Experimental results

Q: What unit cell has been measured for BaTiO3 (orthorhombic, 278 K)?
A: a = 3.99 Å, b = 5.669 Å, c = 5.682 Å.

Q: What unit cell has been measured for NaCr(SiO3)2 (diopside type)?
A: a = 9.55 Å, b = 8.712 Å, c = 5.273 Å.